Measured properties

Li0.5Fe2.5O4 (spinel) | lab-measured | unit cell a = 8.29 Å
Rb2Hg3Te4 (orthorhombic) | lab-measured | unit cell a = 12.177 Å, b = 7.245 Å, c = 14.545 Å
CdGeAs2 | lab-measured | unit cell a = 5.949 Å
BaSiO3 (orthorhombic) | lab-measured | unit cell b = 5.611 Å
Pb0.59Fe3(AsO4)0.18(SO4)1.82(OH)6 (arsenian plumbojarosite, trigonal) | lab-measured | unit cell a = 7.314 Å, c = 33.736 Å
VC0.89 (disordered B1, disordered, at order-disorder transition, 1413 K) | lab-measured | unit cell a = 4.2 Å
HgBa2CaCu2O6 (P4/mmm, Hg-1212) | lab-measured | unit cell a = 3.86 Å, c = 12.6 Å
YBa2Cu3O7 (orthorhombic, nominal formula) | lab-measured | unit cell a = 3.82 Å, b = 3.885 Å, c = 11.683 Å
CdAl2S4 (tetragonal) | lab-measured | unit cell a = 5.553 Å
TiC0.921 (773 K) | lab-measured | unit cell a = 4.332 Å
Ca2AlFeO5 (brownmillerite) | lab-measured | unit cell a = 5.57 Å, b = 14.52 Å, c = 5.35 Å
Al13Co4 (τ3, primitive monoclinic) | lab-measured | unit cell a = 64 Å, b = 8.1 Å, c = 52 Å
YbNi4Au (F-43m, MgSnCu4 type) | lab-measured | unit cell a = 6.952 Å
SiO2 (P42/mnm, stishovite, 296 K) | lab-measured | unit cell c = 2.666 Å
Yb15C19 (Sc15C19 type) | lab-measured | unit cell a = 7.906 Å, c = 15.54 Å
Nd3Fe24.5Cr4.5H5.0 (powder) | lab-measured | unit cell a = 10.714 Å, b = 8.62 Å, c = 9.77 Å
FeYb2S4 (Fd-3m, spinel) | lab-measured | unit cell a = 10.84 Å
ErKP4O12(H2O)6 | lab-measured | unit cell a = 8.643 Å, b = 12.015 Å, c = 14.909 Å
CuGa5Se8 (F-43m, film, sphalerite, cubic sphalerite subcell, spray pyrolysis) | lab-measured | unit cell a = 5.6 Å
Sr(Ni0.33Nb0.67)O3 (hexagonal ordered Ba(Sr0.33Ta0.67)O3 type perovskite) | lab-measured | unit cell a = 5.64 Å, c = 6.9 Å
Ge38Sb8Br8 (type I clathrate) | lab-measured | unit cell a = 10.789 Å
Zn4(PO4)2(OH)2(H2O)3 (spencerite) | lab-measured | unit cell a = 10.441 Å, b = 5.28 Å, c = 11.196 Å
SiC (10H2 (cchhh stacking)) | lab-measured | unit cell a = 3.079 Å
Rb2FeF4 (I4/mmm, K2NiF4 type) | lab-measured | unit cell a = 4.2 Å, c = 13.38 Å